Reported measurements

## Pd (film, electrodeposit on Ti, annealed 22 h at 850 C, 100 g load)
Measured results
microindentation hardness: 60 kgf/mm²

## TiC
Measured results
microindentation hardness: 2988 kgf/mm²